Cd(InTe2)2 has a 1.15 eV band gap.

What is the band gap of CsInSn2S6? It is around 2.47 eV.

Another example is InF3, with a band gap of 8.2 eV.

Consider CsInTe2, which has a band gap of 2.16 eV.

V3In is a metal, with no band gap.

The band gap in Ga0.75In0.25Sb amounts to 0.5 eV.